HgCl2 has a 4.4 eV band gap. Hg3Li is a metal, with no band gap. RbHg is a metal, with no band gap. Hg4Na is a metal (E_g = 0 eV). Another example is HgS, with a band gap of around 2.0 eV. E_g(Hg7InS6Cl5) = 2.54 eV.